Measured properties

- NH4NO3 (solid, between phases II and IV, 338.5 K): transition pressure (measured) 0.09807 GPa
- Ba8Si46 (to amorphous): transition pressure (measured) 40 GPa
- Lu (hR9, to hP4): transition pressure (measured) 45 GPa
- Dy (to hR9): transition pressure (measured) 7 GPa
- KNO3 (Pnma, II, to KNO3 IV, isosymmetric Pnma): transition pressure (measured) 0.3 GPa
- BAsO4 (low-pressure to high-pressure form, 298 K): transition pressure (measured) 2.942 GPa
- Am (Fm-3m, fcc, to Am(III), structure undetermined in this study, 298 K): transition pressure (measured) 10 GPa
- SrO (Fm-3m, B1, to B2 (CsCl) structure): transition pressure (measured) 36 GPa
- BaTe (metallization): transition pressure (measured) 20 GPa
- KI (Fm-3m, film, B1 (NaCl type), to B2 (CsCl type), 298 K): transition pressure (measured) 1.8 GPa
- NH4HSO4 (between modifications III and IV, 450 K): transition pressure (measured) 0.5541 GPa
- ZnF2 (P42/mnm, rutile type, to CaF2 type): transition pressure (measured) 8 GPa
- HgTe (Fm-3m, NaCl type, to orthorhombic Cmcm structure): transition pressure (measured) 10.2 GPa
- GaSb (ZnS type, to NaCl or NiAs type (coordination 4 to 6)): transition pressure (measured) 6.2 GPa
- Si (I41/amd, beta-Sn (Si II), to simple hexagonal (Si V), on compression, 298 K): transition pressure (measured) 13.2 GPa
- SnI4 (pressure amorphization): transition pressure (measured) 15 GPa
- BeS (ZnS type, to NaCl or NiAs type, coordination 4 to 6): transition pressure (measured) 51 GPa
- CaCO3 (CaCO3-II (monoclinic), to triclinic CaCO3-III, on compression, 298 K): transition pressure (measured) 2.1 GPa
- Fe0.715Ni0.285 (fcc, second-order magnetic transition, ferromagnetic to nonmagnetic fcc, no structure change; shock stress, 298 K): transition pressure (measured) 2.5 GPa
- HfO2 (P21/c, monoclinic baddeleyite, to orthorhombic I (Pbca), 298 K): transition pressure (measured) 4.3 GPa
- Mg0.9Fe0.1Al0.1Si0.9O3 (perovskite, to post-perovskite, onset of two-phase region, 2500 K): transition pressure (measured) 112 GPa
- Cs (Cs-II (fcc), to Cs-III (fcc, isostructural)): transition pressure (measured) 4.2 GPa
- Ca (Im-3m, β (bcc, W type), to γ, cP1 α-Po type): transition pressure (measured) 32 GPa
- H2O (ice VI, to ice VII, onset on compression, pressure then drops to 2.17 GPa, 298 K): transition pressure (measured) 2.23 GPa